Reported measurements

CdS (at 630 nm, hexagonal, 6mm, uniaxial) was studied experimentally, and its refractive index equals 2.48.
As measured, Sr0.58Ba0.42Nb1.94O6 (film, tetragonal tungsten bronze, in the basal plane) is found to have a refractive index of 2.2.
As measured, KAl2(PO4)2(OH)(H2O)2 (at 589 nm, least principal value) is found to have a refractive index of 1.536.
BaTiSi3O9 (at 589 nm, benitoite, in the basal plane) was studied experimentally, and its refractive index equals 1.76.
CaCl2 (at 589 nm, orthorhombic, middle principal value) was studied experimentally, and its refractive index equals 1.605.
Ca3Be2(PO4)2(PO3OH)2(H2O)4 (P-1, at 589 nm, parafransoletite, least principal value) was studied experimentally, and its refractive index equals 1.562.
Ga (at 488 nm, labelled ordinary ray) was studied experimentally, and its refractive index equals 1.15.
As measured, MgTiO3 (at 589 nm, along c) is found to have a refractive index of 1.95.
Na3HP2O6(H2O)9 (at 535 nm, least principal value) was studied experimentally, and its refractive index equals 1.4682.
Mn3(AsO3)2 (at 589 nm, armangite, in the basal plane) was studied experimentally, and its refractive index equals 2.01.
As measured, PbNb2O6 (at 589 nm, changbaiite (trigonal), along c) is found to have a refractive index of 2.485.
As measured, PbMoO4 (at 589 nm, wulfenite) is found to have a refractive index of 2.4.